TbMn2Ge2 (I4/mmm, ThCr2Si2 type, collinear, below 95 K; antiferromagnetic from 95 to 414 K) | measured | magnetic order ferrimagnetic
ErSb | measured | magnetic order antiferromagnetic